Reported measurements

compound & method & density [g/cm³] \\
\hline
Mg6Cr2(CO3)(OH)16(H2O)4 (stichtite, calculated from X-ray cell) & experiment & 2.11 \\
Na (given as relative density) & experiment & 0.971 \\
Na3MgCl(CO3)2 (Fd-3, northupite, calculated from measured lattice constant) & experiment & 2.4 \\
B4C (ceramic, bulk density of ceramic) & experiment & 2.5 \\
Au (Fm-3m, fcc, X-ray density, 298 K) & experiment & 19.282 \\
Cs2TiF6 & experiment & 4.1 \\
CaCO3 (R-3c, calcite, given as specific gravity) & experiment & 2.711 \\
TiCl2 (298 K) & experiment & 3.13 \\
Pb5Sb4S11 (boulangerite) & experiment & 6.2 \\
MgAlBO4 (sinhalite, natural gem, specific gravity) & experiment & 3.48 \\
Pb2As2S5 (P21/m, dufrenoysite, from lattice constants) & experiment & 5.61 \\
MgY2S4 (MnY2S4 type) & experiment & 3.63 \\
CaZn11(UO2)(CO3)3(OH)20(H2O)4 (znucalite, calculated from X-ray cell) & experiment & 3.15 \\
Ca(NO2)2(H2O) (given as specific gravity) & experiment & 2.23 \\
Cu (fcc, approximate) & experiment & 8.9 \\
PbCO3 & experiment & 6.56 \\
U (α, orthorhombic) & experiment & 19.12 \\
SmIn3S6 (Pbam, orthorhombic, directly measured density) & experiment & 4.47 \\
Ti (P63/mmc, hcp, 273 K) & experiment & 4.52 \\
Cu2ZnGeSe4 (tetragonal) & experiment & 5.54 \\
MnO2 (pyrolusite) & experiment & 5 \\
NiAs (298 K) & experiment & 7.77 \\
Pb14As6S23 (P21/m, jordanite, calculated from cell) & experiment & 6.38 \\
W (Im-3m, bcc) & experiment & 19.1 \\